Measured properties

formula	effective paramagnetic moment (measured) [μB]
Er2(SO4)3(H2O)8 (for Er)	9.55
MnF2 (fit from 76 to 295 K, for Mn)	5.98
Mn(F2PS2)2 (for Mn, 90 to 300 K)	6.03
Na3Li3Fe2F12 (Ia-3d, powder, garnet, for Fe)	5.66
Cu(NO3)2 (as-prepared deep blue-green form, for Cu, 83 K)	1.59
Y2Ni7 (for Ni)	0.631
NpRh3 (Pm-3m, polycrystal, AuCu3 type, Curie-Weiss fit, 125-300 K, for Np)	3.63
Ni (Curie-Weiss fit, 689-1173 K, for Ni, 689 to 1173 K)	1.62
Ce0.4Nd0.6Al2 (average over both rare-earth atoms)	3.21
Gd2Co7B3 (P6/mmm, for Co)	1.77
Cu0.4Mg0.6Al2O4 (Fd-3m, spinel, quenched from 1173 K, for Cu)	2.35
Fe0.48Rh0.52 (Pm-3m, polycrystal, CsCl type, average over all Fe and Rh atoms, above Curie point)	3.2
K5V3F14 (fit over 190-500 K, for V)	2.93
K2RuCl5 (for Ru, 80 K)	1.14
Co(NH4)2(SO4)2(H2O)6 (Tutton salt, average of principal values, for Co, 298 K)	4.87
GdNi (for Gd)	8.1